By experiment, one obtains for Cu(IO3)2 (at 589 nm, β, least principal value) a refractive index of 1.9.
By experiment, one obtains for ZnSe (n_infinity, electronic long-wavelength limit) a refractive index of 2.435.
By experiment, one obtains for Al (at 436 nm) a refractive index of 0.58.
Measurements on Au (film, at 200 nm, 298 K) yield a refractive index of 1.24.
Measurements on CaFeSi2O6 (at 589 nm, hedenbergite, middle principal value) yield a refractive index of 1.745.
Measurements on GaAs (at 400 nm, 300 K) yield a refractive index of 4.15.
By experiment, one obtains for H2O (ice, mean visible light, rounded) a refractive index of 1.31.
Measurements on SiO2 (amorphous, average value) yield a refractive index of 1.458.
By experiment, one obtains for TiO2 (Pbca, brookite, red light, greatest principal value) a refractive index of 2.644.
Measurements on SiO2 (amorphous, at 266 nm, fused silica) yield a refractive index of 1.5.
Measurements on ZnS (film, at 550 nm) yield a refractive index of 2.32.
By experiment, one obtains for KNbO3 (at 632.8 nm, along c) a refractive index of 2.3291.
Measurements on NaCrSi2O6 (C2/c, at 589 nm, ureyite, middle principal value) yield a refractive index of 1.756.
By experiment, one obtains for K2Na2Al4Si4O16(H2O)5 (at 589 nm, amicite, middle principal value) a refractive index of 1.49.
By experiment, one obtains for (NH4)3ZrF7 (Fm-3m, at 589 nm) a refractive index of 1.433.
By experiment, one obtains for CaMgSiO4 (Pnma, at 589 nm, monticellite, synthetic, middle principal value) a refractive index of 1.646.
By experiment, one obtains for SrTiO3 (at 5303.4 nm, cubic) a refractive index of 2.1004.
By experiment, one obtains for MnSiO3 (at 589 nm, rhodonite, natural mineral, Honshu, may contain Ca, greatest principal value) a refractive index of 1.739.
By experiment, one obtains for SiC (P63mc, at 691 nm, 6H, along c) a refractive index of 2.6639.
Measurements on Si (film, for wavelengths 1000-2000 nm) yield a refractive index of 3.49.
Measurements on RbBeF3 (at 589 nm) yield a refractive index of 1.338.
By experiment, one obtains for CaFe3O(Si2O7)(OH) (at 589 nm, ilvaite, natural mineral, reported values vary, middle principal value) a refractive index of 1.92.
Measurements on Mg2MnO2(BO3) (Pbam, at 589 nm, fredrikssonite, least principal value) yield a refractive index of 1.82.
Measurements on Na4Al2Si6O17(H2O) (at 589 nm, ussingite, greatest principal value) yield a refractive index of 1.545.